[experimental] GdCa4O(BO3)3: unit cell = a = 8.1 Å
[experimental] In (tetragonal, face-centred tetragonal cell): unit cell = a = 4.59 Å, c = 4.95 Å
[experimental] Ni10P3Sn (Ni10P3Sn type, annealed at 850 °C, in Ni-P-Sn multiphase sample): unit cell = c = 9.62 Å
[experimental] Ba0.4Sr0.6TiO3 (film, near-epitaxial PLD film on LaAlO3): unit cell = c = 4.06 Å